Values from experiment

By experiment, one obtains for SrMoO4 (tetragonal) an elastic constant C13 of 44.4 GPa.